Q: What hole mass has been measured for Cu2O (smallest effective mass)?
A: 0.58 m_e.

Task: give the experimental result for InP (density-of-states).
Answer: hole mass 0.4 m_e

Task: give the experimental result for Si (heavy holes).
Answer: hole mass 0.48 m_e

Task: give the experimental result for InP (F-43m, zincblende, heavy holes, 298 K).
Answer: hole mass 0.56 m_e